| composition | refractive index, experimental |
|---|---|
| MgF2 (film, deposited at 300 C, packing density about 0.98, approximate value) | 1.39 |
| KSm(SO4)2(H2O) (P21/c, at 488 nm, greatest principal value, 298 K) | 1.604 |
| CaTiO3 (Pnma, at 589 nm, perovskite, least principal value) | 2.34 |
| Mg2OHPO4(H2O)3 (at 589 nm, greatest principal value) | 1.549 |
| Al2O3 (at 3000 nm, sapphire, 298 K) | 1.7122 |
| Fe2(SO4)2(OH)2(H2O)7 (at 589 nm, hohmannite, Chuquicamata sample, middle principal value) | 1.643 |
| Ca0.8Fe1.2Si2O6 (at 589 nm, clinopyroxene, least principal value) | 1.736 |
| Al2SiO5 (Pnnm, at 589 nm, andalusite, middle principal value) | 1.639 |
| CdS (along c) | 2.48 |
| KAlSi3O8 (at 589 nm, orthoclase, mean of principal indices) | 1.52 |
| Pb3(PO4)2 (at 589 nm, hexagonal, single value for anisotropic crystal) | 1.95 |
| Mn (at 257 nm) | 0.661 |
| AgBr (mean over 0.45-30 um range) | 2.2 |
| KFe(SO4)2(H2O)12 (at 718 nm, alum, relative to air, 280 to 284 K) | 1.4764 |
| AlF3 (R32, trigonal, mean of the principal indices) | 1.376 |
| LiNb0.03Ta0.97O3 (at 900 nm, along c, 293 K) | 2.1507 |